Experimental results

Experiment gives ZnTl2(PO3)4 a unit cell of a = 11.27 Å, b = 12.82 Å, c = 7.737 Å.